composition & method & density [g/cm³] \\
\hline
Pu (α, 298 K) & experiment & 19.84 \\
Ca5(PO4)3Cl (chlorapatite, X-ray density, synthetic) & experiment & 3.1695 \\
MgSO4(H2O)6 (C2/c, hexahydrite, monoclinic, natural mineral specimen) & experiment & 1.757 \\
Cu (about 100% Cu) & experiment & 8.89 \\
NaCl & experiment & 2.214 \\
U (base-centred orthorhombic, 293 K) & experiment & 19.07 \\
Mn2B (Fddd, orthorhombic, FeCrB type) & experiment & 7.19 \\
H2O (ice, hexagonal) & experiment & 0.917 \\